compound & method & zone-centre TO phonon [cm⁻¹] \\
\hline
BaF2 (Fm-3m, fluorite, 298 K) & experiment & 187.5 \\
ZnS0.33Se0.67 (S-like (ZnS-like) mode of two-mode mixed crystal) & experiment & 287 \\
ZnO (E1, polarised perpendicular to c) & experiment & 407 \\
GaSb (table mostly at 300 K) & experiment & 228 \\
ZnO (P63mc, wurtzite, A1, along c, 298 K) & experiment & 380 \\
MgO (300 K) & experiment & 398 \\
TlI (Pm-3m, CsCl type) & experiment & 52 \\
Hg0.91Mn0.09Te (main lattice oscillator of several, 295 K) & experiment & 120 \\
SiC (F-43m, film, 3C, layer on 6H-SiC substrate) & experiment & 796.5 \\
CdSe (wurtzite, 785 nm excitation, 300 K) & experiment & 174.8 \\
CsF (Fm-3m, film, NaCl structure, 200 K) & experiment & 130 \\
Al0.24Ga0.76N (film, E1, lower-frequency mode, partially relaxed on GaN, in the basal plane) & experiment & 575.8 \\
NaCl (300 K) & experiment & 165 \\
CdS (P63mc, wurtzite, 298 K) & experiment & 241 \\
C (Fd-3m, diamond, Raman mode, degenerate with LO at zone centre, 298 K) & experiment & 1332 \\
Cd0.2Zn0.8Te (gap mode of Cd, not main mode, 293 K) & experiment & 152.5 \\